Measurements on Os2B5 (hexagonal, theoretical density from lattice) yield a density of 15.23 g/cm³.

Measurements on K6Mo7O24(H2O)4 (P21/c, directly measured, not X-ray density) yield a density of 3.23 g/cm³.

By experiment, one obtains for Cd(ClO4)2(H2O)6 (hexagonal, 298 K) a density of 2.37 g/cm³.

By experiment, one obtains for SrHPO4 (288 to 298 K) a density of 3.54 g/cm³.

Measurements on CeSi yield a density of 5.67 g/cm³.

By experiment, one obtains for Hg (rhombohedral, 234.35 K) a density of 14.193 g/cm³.

Measurements on CaHPO4(H2O)2 (brushite) yield a density of 2.33 g/cm³.

By experiment, one obtains for As30Se50Te20 (amorphous) a density of 5.07 g/cm³.

By experiment, one obtains for Zn(AsO3)(OH)(H2O) (koritnigite) a density of 3.54 g/cm³.

Measurements on Ca3In2As4 (orthorhombic, calculated from X-ray cell) yield a density of 4.69 g/cm³.

By experiment, one obtains for Ag3Pb10Sb11S28 (owyheeite, orthorhombic) a density of 6.25 g/cm³.

Measurements on TiO2 (P42/mnm, rutile, mineral specific gravity) yield a density of 4.2 g/cm³.